Ti (Im-3m, β, bcc) | measured | unit cell a = 3.313 Å